LiF (film, full width, 15 nm nanocrystalline film on Si(001)) was studied experimentally, and its valence band width equals 6 eV.

As measured, GaP (F-43m, zincblende, bottom edge of valence-band spectrum, uncorrected for broadening) is found to have a valence band width of 12.3 eV.

C (Fd-3m, diamond, surface-sensitive measurement) was studied experimentally, and its valence band width equals 21 eV.

Rb (occupied conduction band, band bottom to Fermi level, 100 K) was studied experimentally, and its valence band width equals 1.7 eV.